CaCO3 (aragonite, 298 K) by measurement -> formation enthalpy -1210 kJ/mol
Li2SiF6 (298.15 K) by measurement -> formation enthalpy -2880 kJ/mol
Mg48Si34O85(OH)62 (antigorite, natural sample A, slight iron content, 298 K) by measurement -> formation enthalpy -70900 kJ/mol
CoO (298 K) by measurement -> formation enthalpy -239 kJ/mol
ZrO2 (298 K) by measurement -> formation enthalpy -1100 kJ/mol
LiPb (ζ) by measurement -> formation enthalpy -61 kJ/mol
TiCl3 (298 K) by measurement -> formation enthalpy -714 kJ/mol
Ti0.67O0.33 (α, 298 K) by measurement -> formation enthalpy -192 kJ/mol
Fe3O4 (Fd-3m, magnetite, 298.15 K) by measurement -> formation enthalpy -1120 kJ/mol
TiCl2 (298 K) by measurement -> formation enthalpy -504 kJ/mol
SnO (tetragonal, 298 K) by measurement -> formation enthalpy -281 kJ/mol